Experimental results

| formula | work function [eV], measured |
|---|---|
| ThC2 (thermionic) | 3.5 |
| LaB6 (extrapolated to 0 K from linear high-temperature fit) | 2.66 |
| GaAs ((111) face, n-type) | 5.13 |
| Ba (film, film evaporated on W(112) at 77 K) | 2.52 |
| W ((750) face, stepped vicinal surface, 2300 K) | 4.89 |
| CuAlO2 (amorphous, film, magnetron-sputtered, 15 nm thick) | 5.2 |
| Fe (zero-temperature intercept of linear fit in T) | 4.31 |
| W (Richardson value with A = 60 A/cm2/K2) | 4.52 |
| C (Richardson plot value, 1300 to 2200 K) | 4.34 |
| Ca | 2.6 |
| Ag ((111) face, fcc) | 4.56 |
| W ((111) face, Richardson work function, from slope of Richardson plot) | 4.4 |
| ThO2 (effective work function, 1900 K) | 3.1 |
| Fe ((100) face) | 4.67 |
| Mg (polycrystal, flagged as not well substantiated) | 3.66 |
| LaB6 ((210) face, clean, 298 K) | 2.2 |
| TiO2 ((110) face, polished and annealed) | 5.5 |
| Ba (average of many determinations) | 2.49 |
| Ta (300 to 1860 K) | 4.35 |
| ZnO (bulk, approximate) | 4.45 |
| V | 4.11 |
| Ni (Fm-3m, (111) face, fcc) | 5.35 |
| Ag | 4.5 |
| Ir (clean surface in vacuum) | 5.3 |